{"formula": "NaI (for Na-I)", "source": "measured", "bond length [Å]": 3.25}
{"formula": "KN2H3BH3 (P21, for B-N, 298 K)", "source": "measured", "bond length [Å]": 1.541}
{"formula": "WCl6 (R-3, α, for W-Cl)", "source": "measured", "bond length [Å]": 2.24}
{"formula": "NdS (Fm-3m, NaCl type (B1), for Nd-S)", "source": "measured", "bond length [Å]": 2.85}
{"formula": "Ba3Al3P5 (R-3c, Ba1-P2 bond, longest of three, for Ba-P)", "source": "measured", "bond length [Å]": 3.349}
{"formula": "NiCl2(H2O)2 (C2/m, for Ni-O)", "source": "measured", "bond length [Å]": 2.089}
{"formula": "Xe (Fm-3m, fcc, extrapolated to 0 K and zero pressure, for Xe-Xe)", "source": "measured", "bond length [Å]": 4.35}
{"formula": "GaAs (F-43m, zinc blende, from lattice constant, for Ga-As)", "source": "measured", "bond length [Å]": 2.44}